{"formula": "K0.475Na0.475Sr0.05Nb0.95Ti0.05O3 (ceramic, spark-plasma sintered)", "source": "lab-measured", "piezoelectric coefficient d33 [pC/N]": 195}
{"formula": "K0.465Na0.465Li0.07NbO3 (ceramic, perovskite, 298 K)", "source": "lab-measured", "piezoelectric coefficient d33 [pC/N]": 240}